- Fe (purified iron, 0.05% impurity): resistivity (experimental) 10 μΩ cm
- Cd (hexagonal, 293 K): resistivity (experimental) 7.5 μΩ cm
- W (defect contribution subtracted, 298 K): resistivity (experimental) 5.3 μΩ cm
- W (Im-3m, bcc, 300 K): resistivity (experimental) 5.41 μΩ cm
- Nb (Im-3m, bcc, 1000 K): resistivity (experimental) 41.6 μΩ cm
- Al0.0090Mg0.9910 (273 K): resistivity (experimental) 5.92 μΩ cm
- As (rhombohedral, in the basal plane, 293 K): resistivity (experimental) 25.5 μΩ cm
- Fe2B (293 K): resistivity (experimental) 38 μΩ cm
- Sb (solid at melting point, 904 K): resistivity (experimental) 183 μΩ cm
- Fe (nominal value of certified reference material, 293 K): resistivity (experimental) 10 μΩ cm
- Ag0.148Pd0.852 (15 wt% Ag, 100 K): resistivity (experimental) 21 μΩ cm
- Nb0.57Hf0.43C (Fm-3m, NaCl type): resistivity (experimental) 77.5 μΩ cm
- Pd (annealed): resistivity (experimental) 10 μΩ cm
- Na (298 K): resistivity (experimental) 4.98 μΩ cm
- W (Im-3m, α (bcc, A2), 295 K): resistivity (experimental) 5.33 μΩ cm
- YB2 (P6/mmm, AlB2 type, in the basal plane): resistivity (experimental) 39 μΩ cm